As measured, ZrC0.98N0.02 (Fm-3m, polycrystal, NaCl type) is found to have a density of 6.5 g/cm³.